Reported measurements

SiC (ceramic, sintered with B additive, about 97% dense) | experimental | Young's modulus 420 GPa
W2C (hexagonal) | experimental | Young's modulus 420 GPa
TiAl (γ) | experimental | Young's modulus 175 GPa
Fe80B20 (amorphous) | experimental | Young's modulus 169 GPa
Mg2B2O5 (whisker, along whisker axis) | experimental | Young's modulus 264.6 GPa
W (1273 K) | experimental | Young's modulus 345 GPa
MgAl2O4 (spinel, isotropic mean value for mineral) | experimental | Young's modulus 293.3 GPa
Be2C (cubic, 293 K) | experimental | Young's modulus 350 GPa
Ag (annealed) | experimental | Young's modulus 80.5 GPa
SiO2 (amorphous, 1271 K) | experimental | Young's modulus 79.87 GPa
Al2O3 (ceramic, 99.5% alumina, 298 K) | experimental | Young's modulus 345 GPa
TiAl | experimental | Young's modulus 175.6 GPa
Ti3AlC2 (P63/mmc, 312 MAX phase) | experimental | Young's modulus 300 GPa
Cu (623 K) | experimental | Young's modulus 95.8 GPa
Al2O3 | experimental | Young's modulus 379.3 GPa
Si3N4 (298 K) | experimental | Young's modulus 300 GPa
SrF2 | experimental | Young's modulus 89.91 GPa
Au (fcc, 298 K) | experimental | Young's modulus 80 GPa
Fe70Si10B20 (amorphous, melt-spun wire) | experimental | Young's modulus 187 GPa
UO2 (polycrystal, cubic, 293 K) | experimental | Young's modulus 230 GPa
Al2O3 (ceramic, corundum, sintered corundum) | experimental | Young's modulus 370 GPa
Be2C | experimental | Young's modulus 350 GPa
Cu6Sn5 (hexagonal, grain plane normal 88 deg from c-axis, along 88 deg from c) | experimental | Young's modulus 115 GPa
SiC (whiskers, along fibre) | experimental | Young's modulus 470 GPa